Reported measurements

formula & method & density [g/cm³] \\
\hline
K2S2O6 (trigonal) & experiment & 2.278 \\